Experimental results

composition	unit cell (measured)
MgTl (Pm-3m, CsCl type (B2))	a = 3.63 Å
SrCO3 (orthorhombic)	a = 8.41 Å, b = 6.03 Å, c = 5.11 Å
Sc2O3 (body-centred cubic)	a = 9.81 Å
Np (α, oP8, 298 K)	b = 4.72 Å, c = 4.89 Å
Ni75Al15Fe10 (Pm-3m, polycrystal, L12, annealed at 770 K, not fully ordered)	a = 3.56 Å
Nd(Co0.56Fe0.44)9Si2 (I41/amd, polycrystal, BaCd11-derived tetragonal, along c)	c = 6.41 Å
Co5Zn21 (D8_1-3)	a = 8.92 Å
Mn2N (ζ, hP3)	a = 2.83 Å
LaSrCoO4 (I4/mmm, Ruddlesden-Popper type)	a = 3.82 Å, c = 12.66 Å
ZnTe (single lattice constant listed, cubic cell)	a = 6.1 Å
Ca2Al2SiO7(H2O)8 (strätlingite)	a = 5.74 Å, c = 37.59 Å
Cu2Mg2(PO4)2(OH)2(H2O)5 (nissonite)	a = 22.52 Å, b = 5.01 Å, c = 10.51 Å
NbBr5 (powder, orthorhombic)	c = 18.6 Å
YMnO3 (P63cm, hexagonal)	a = 6.15 Å, c = 11.44 Å
NbB (TaB type)	a = 3.3 Å, b = 8.72 Å, c = 3.17 Å
DyCo2B2 (I4/mmm, 298 K)	a = 3.55 Å
LiTl (Pm-3m, β-brass type, measured at 300 K, corrected to 10 K for thermal expansion, 10 K)	a = 3.41 Å
Fe (Im-3m, film, bcc, out-of-plane, electrodeposited on GaAs at room temperature, likely oxygen impurities)	a = 2.86 Å
Pb(UO2)(V2O7)	a = 6.92 Å, b = 9.65 Å, c = 11.79 Å
Ca5(PO4)3(OH) (P63/m, powder, hydroxyapatite, precipitated, calcined at 700 C)	a = 9.42 Å, c = 6.88 Å
Rb3Pt(CN)4(H(SO4)2)0.46(H2O) (triclinic)	a = 5.65 Å, b = 9.37 Å, c = 13.76 Å
CuI (γ)	a = 6.1 Å
Cu1.1In2.49Ga1.8S7 (P3m1, CIGS7)	a = 3.79 Å, c = 21.54 Å
SiC (R3m, 15R)	a = 3.08 Å, c = 37.78 Å
Na8Si6Al6O24(SO4)(H2O) (P-43n, nosean)	a = 9.08 Å
MnNb2O6 (columbite)	c = 5.08 Å
BeS (F-43m, zincblende (B3))	a = 4.86 Å
HgPb4SeI8 (metastable μ, rhombohedral, quenched from melt, hexagonal setting)	a = 4.56 Å, c = 21.03 Å
PtS2 (P-3m1, CdI2 type)	c = 5.02 Å
Ni12P5 (LT, Ni12P5 type)	c = 5.07 Å
InSbO4 (tetragonal)	a = 4.74 Å, c = 3.21 Å
TiO2 (P42/mnm, powder, rutile)	a = 4.6 Å, c = 2.96 Å